Reported measurements

formula	Young's modulus (experimental) [GPa]
CdTe (cubic)	37
ZnO (P63mc, wurtzite, average computed from measured stiffnesses)	126